For CuGaSe0.75Te1.25, the gap is 1.44 eV.

The conduction band of CuGaSnSe4 lies around 1.42 eV above its valence band.